Experimental results

compound	Debye temperature (experimental) [K]
Na (bcc, from low-temperature heat capacity, calorimetric)	157
ZnSe	246
BaO (Fm-3m, rock salt, Hill average of single-crystal constants, elastic, 296 K)	297
NbC0.845 (partially ordered, calorimetric)	311
Mo (low-temperature limit, calorimetric)	423
Cu3Au (effective bulk value, high-energy LEED limit, diffraction)	216
Sb (polycrystal, from Moessbauer absorption area, 4.5-150 K)	163
Cs	39.5